Values from experiment

Experiments find that NbB2 (50 g load, 293 K) has a microindentation hardness of 2600 kgf/mm².
Experiments find that HgTe ((110) face, loads of 30 and 100 g) has a microindentation hardness of 21 kgf/mm².
Experiment gives VC0.42 (hexagonal, load 50 g) a microindentation hardness of 1680 kgf/mm².
Experiments find that TiN (Fm-3m, B1 (rock-salt)) has a microindentation hardness of 1900 kgf/mm².
Experiments find that CdTe (zinc blende, 20 g load) has a microindentation hardness of 56 kgf/mm².
Experiments find that ZrN0.97 (load 100 g) has a microindentation hardness of 1670 kgf/mm².
Experiments find that CoSi2 (Fm-3m, CaF2 type, 50 g load) has a microindentation hardness of 890 kgf/mm².
Experiments find that VN (cubic) has a microindentation hardness of 1310 kgf/mm².